Values from experiment

| formula | elastic constant C11 [GPa], lab-measured |
|---|---|
| Al (Fm-3m, fcc) | 108 |
| Co (P63/mmc, hcp, adiabatic, 298 K) | 307 |
| Mo (273 K) | 464 |
| SiO2 (α-quartz, isothermal, constant electric field, 298 K) | 86 |
| AlSb (F-43m, cubic ZnS structure) | 89 |
| Ni (cubic, magnetically saturated, 298 K) | 249 |
| LiBr (Fm-3m, NaCl type, adiabatic, 300 K) | 39 |
| SiO2 (quartz, 298 K) | 86 |
| MgO (Fm-3m, periclase (rocksalt), adiabatic, 298 K) | 298 |
| TiN (film, cubic single-crystal film) | 625 |
| Lu | 86 |
| HgTe (F-43m, zinc blende, 300 K) | 54 |
| Al (298 K) | 108 |
| MnO (above Neel temperature of 117 K) | 177 |
| NH4Cl (Pm-3m, CsCl type, at 10 MHz, 300 K) | 38 |
| InSb (F-43m, zincblende, 300 K) | 67 |
| InAs (77 K) | 90 |
| (ZrO2)0.9(Y2O3)0.1 (cubic) | 403 |
| Ca3Rh4Sn13 (ternary stannide, 200 K) | 139 |
| Mg | 56 |
| Ca10(PO4)6F2 (fluorapatite, 298 K) | 141 |
| InSb (298 K) | 65 |
| Re (298 K) | 613 |
| CaF2 (473 K) | 165 |